Reported measurements

Fe (film, initial heat, polycrystalline evaporated film, for CO) by measurement -> heat of adsorption 192 kJ/mol
B2O3 (initial differential heat, bulk oxide catalyst sample, for NH3) by measurement -> heat of adsorption 80 kJ/mol
SiO2 (second-law, tracer amounts, for MoCl5) by measurement -> heat of adsorption 57 kJ/mol
Pt ((211) face, initial desorption energy, strongest binding state, for CO) by measurement -> heat of adsorption 147 kJ/mol
Rh ((111) face, initial heat, low coverage, for H2) by measurement -> heat of adsorption 78 kJ/mol
Rh (film, initial heat, evaporated film, for H2) by measurement -> heat of adsorption 109 kJ/mol
Co (polycrystal, zero coverage limit, for CO2, 298 K) by measurement -> heat of adsorption 152 kJ/mol
Ni ((100) face, chemisorption region, coverage up to about 0.35, for O2) by measurement -> heat of adsorption 500 kJ/mol
Al2O3 (γ, for C3H8, 350 to 450 K) by measurement -> heat of adsorption 32.4 kJ/mol
Mo (initial heat, dissociative adsorption, for N2) by measurement -> heat of adsorption 264 kJ/mol
Cr (polycrystal, zero coverage limit, for H2, 298 K) by measurement -> heat of adsorption 189 kJ/mol
Ni ((111) face, desorption activation energy, for H2O) by measurement -> heat of adsorption 41 kJ/mol